- PuH2 (approximate; antiferromagnetism probable): Néel temperature (experimental) 30 K
- Mn0.8Zn0.2: Néel temperature (experimental) 280 K
- TbMnO3 (Mn sublattice, incommensurate sinusoidal order): Néel temperature (experimental) 41 K
- URu2Si2: Néel temperature (experimental) 17 K
- CaCu3Ti4O12: Néel temperature (experimental) 25 K
- Fe3B7O13Cl: Néel temperature (experimental) 11.5 K
- Cr99.273Fe0.727 (0.78 wt% Fe): Néel temperature (experimental) 296 K
- K2Fe0.74Zn0.26F4: Néel temperature (experimental) 23 K
- HgCr2S4 (Fd-3m, transition from ferromagnetic to antiferromagnetic): Néel temperature (experimental) 25 K
- ZnFe2O4 (franklinite): Néel temperature (experimental) 9 K
- Ce3PdIn11 (P4/mmm, upper of two successive magnetic transitions): Néel temperature (experimental) 1.67 K
- La2LiRuO6 (P21/c, double perovskite): Néel temperature (experimental) 30 K
- URh2Si2 (ThCr2Si2 type): Néel temperature (experimental) 137 K
- FeO: Néel temperature (experimental) 185 K
- TbSe (Fm-3m, NaCl type, slightly Se-deficient, TbSe(1-x)): Néel temperature (experimental) 52 K
- CeCu2In (upper of two magnetic transitions): Néel temperature (experimental) 1.6 K